formula & method & superconducting temperature [K] \\
\hline
Sr0.59K0.41Fe2As1.99 (polycrystal, onset, filament in 0.60 mm Ag/Fe-sheathed tape, K content varies 0.37-0.41) & experiment & 34.5 \\
Na2Mo6S8 (Chevrel, PbMo6S8 type) & experiment & 8.6 \\
Tl2Ba2CaCu2O8 (optimal Tc, nominal oxygen content) & experiment & 119 \\
AgIn2 & experiment & 2.4 \\
SrTiO3 (superconducting sample) & experiment & 0.43 \\
MgB2 (film, approximate, MBE film grown near 250 C, low crystallinity) & experiment & 35 \\
SN (polymeric (SN)x) & experiment & 0.26 \\
Ba0.6K0.4BiO3 (cubic perovskite) & experiment & 32 \\
Re6Zr (A12) & experiment & 7.4 \\
Lu(Co0.4Rh0.6)4B4 (P42/nmc) & experiment & 0.7 \\
Bi2Sr2CaCu2O8 (Bi-2212, near-optimal doping) & experiment & 82 \\
La1.84Sr0.16CuO4 (orthorhombic, excess oxygen, hole concentration 0.22, prepared in 1 bar O2) & experiment & 38 \\
BaTi2(Sb0.6Bi0.4)2O (broad transition, entropy-conservation midpoint) & experiment & 1 \\
Cr0.1Ti0.3V0.6 & experiment & 5.6 \\
NbPRh (Co2Si type) & experiment & 4.08 \\
Ta3Ir (Pm-3n, A15) & experiment & 6.6 \\
HgBa2Ca2Cu3O8 (P4/mmm, nominal oxygen content) & experiment & 133 \\
Ba8Si46 (silicon clathrate) & experiment & 8 \\
YBa2Cu3O6.91 (film, resistive onset, oxygen content inferred from c) & experiment & 89 \\
La2CuO4.06 (ceramic, electrochemically oxidized at 0.7 V, dried at 100 C; oxygen content from TGA; several transitions present) & experiment & 33 \\
YBa2Cu3O6.57 & experiment & 56 \\
Au0.25Sb0.75 (simple cubic, metastable, splat-cooled) & experiment & 6.7 \\
Mo0.92Rh0.08 (bcc) & experiment & 3.9 \\
MoC0.60 (Fm-3m, B1 (NaCl type)) & experiment & 12.1 \\
Hg (α) & experiment & 4.154 \\
BaPb0.75Bi0.25O3 (distorted perovskite) & experiment & 13 \\
Pb (Pb I) & experiment & 7.2 \\
HgBa2Ca2Cu3O8 (oxygen-deficient, O content 8-x with x 0 to 0.35) & experiment & 133 \\
(Ti0.2Zr0.2Nb0.2Hf0.2Ta0.2)C (Fm-3m, NaCl type, prepared by spark plasma sintering) & experiment & 2.35 \\
Mo2C (orthorhombic) & experiment & 4.05 \\
Ga (γ) & experiment & 7.62 \\
ScOsB2 (oP16 (LuRuB2 type)) & experiment & 1.34 \\